formula	refractive index (measured)
MnTiO3 (at 589 nm, pyrophanite, relative to air, in the basal plane)	2.481
Sr5(VO4)3F (at 589 nm, least principal value)	1.8416
(NH4)2Mg(SO4)2(H2O)6 (P21/c, at 589 nm, boussingaultite, middle principal value)	1.472
Pb5Cl(AsO4)3 (at 589 nm, mimetite, anisotropic crystal)	2.12
ZnO (at 633 nm, hexagonal, along c)	2.006
Co(NO3)2(H2O)6 (at 589 nm, monoclinic, single value listed)	1.52
RbH2AsO4 (at 1000 nm, tetragonal, in the basal plane)	1.5432
GaAs (at 1370 nm)	3.3965
AgBr (at 10000 nm, face centered cubic)	2.17
PbF2 (Pnma, at 589 nm, PbCl2 type, least principal value)	1.837
Fe2SiO4 (fayalite, approximate mean index)	1.85
Zn2SiO4 (at 589 nm, willemite, along c)	1.72
CaAl2Si2O8 (at 589 nm, anorthite, natural, 98 mol% anorthite, least principal value)	1.5754
PbCl2 (film, at 550 nm, evaporated)	2.3
Au (film, at 1000 nm, evaporated mirror coating)	0.179
PbO (at 670.8 nm, tetragonal (litharge), along c, 298 K)	2.535